[lab-measured] BeO (ceramic, as-made substrate): thermal conductivity = 265 W/(m K)
[lab-measured] NaCl (from a melt, 83 K): thermal conductivity = 34 W/(m K)
[lab-measured] CsBr (300 K): thermal conductivity = 0.94 W/(m K)
[lab-measured] La3Ga5SiO14 (Nd-doped laser crystal, along a): thermal conductivity = 1.4 W/(m K)
[lab-measured] W (1200 K): thermal conductivity = 115 W/(m K)
[lab-measured] TiO2 (n-type, 1000 K): thermal conductivity = 3.4 W/(m K)
[lab-measured] Pd (pure, 273.15 K): thermal conductivity = 69 W/(m K)
[lab-measured] TiS2 (total, Ti self-intercalated crystal, 300 K): thermal conductivity = 4.3 W/(m K)
[lab-measured] Fe (commercial purity): thermal conductivity = 73 W/(m K)
[lab-measured] HfO2 (bulk): thermal conductivity = 1.6 W/(m K)
[lab-measured] WSi2 (293 K): thermal conductivity = 48 W/(m K)
[lab-measured] C (ceramic, graphite, 1273 K): thermal conductivity = 63 W/(m K)